Experiment gives CePtAl2 (polycrystal) a Curie temperature of 2.7 K.
Experiments find that CrBr3 has a Curie temperature of 32.56 K.
Experiments find that FeCr2S4 (spinel) has a Curie temperature of 165 K.
Experiment gives CrCuRhSe4 (spinel) a Curie temperature of 255 K.
Experiment gives Mn4N a Curie temperature of 760 K.
Experiment gives SmNi4B a Curie temperature of 40 K.
Experiment gives Ni52Mn16Fe8Ga24 a Curie temperature of 381 K.
Experiments find that Pr3Co11B4 (P6/mmm) has a Curie temperature of 385 K.